{"formula": "Mo2C (α)", "source": "experimental", "density [g/cm³]": 8.9}
{"formula": "Al (99.996% pure, wrought, 293 K)", "source": "experimental", "density [g/cm³]": 2.7}
{"formula": "RbCd4Ga5S12 (hexagonal axes, rhombohedral, calculated from X-ray cell)", "source": "experimental", "density [g/cm³]": 4.1}
{"formula": "Cu0.9002Al0.0998 (298 K)", "source": "experimental", "density [g/cm³]": 8.3}